Laboratory data

- Ag3AsS3 (d15): second-harmonic coefficient (experimental) 12 pm/V